HgO
Band gap: 2.2 eV

AgAlO₂
Band gap: 2.95 eV